By experiment, one obtains for Ti (1000 K) a thermal conductivity of 0.207 W/(cm K).